{"formula": "CoMn2O4 (tetragonal spinel, pseudocubic spinel cell, 298 K)", "source": "measured", "unit cell": "a = 8.04 Å"}
{"formula": "Pb2CoTeO6 (polycrystal, rhombohedral, hexagonal axes, 295 K)", "source": "measured", "unit cell": "a = 5.68 Å, c = 13.86 Å"}